By experiment, one obtains for NaCl (static) a static permittivity of 5.6.

Measurements on PbTi0.3724Zr0.5194V0.0882Cd0.01W0.01O3 (ceramic, poled, along poling axis, constant stress) yield a static permittivity of 580.

By experiment, one obtains for MnNb2O6 (at 5-500 kHz, along c, 298 K) a static permittivity of 31.

By experiment, one obtains for Zn3As2 (tetragonal) a static permittivity of 12.

Measurements on CaCO3 (at 100 MHz, along c) yield a static permittivity of 8.

Measurements on Al2O3 (ceramic, real part, microwave absorber matrix) yield a static permittivity of 10.

By experiment, one obtains for Ba2DyNbO6 (Fm-3m, at 1 MHz) a static permittivity of 29.

Measurements on MgMoO4 (ceramic, microwave frequency) yield a static permittivity of 7.1.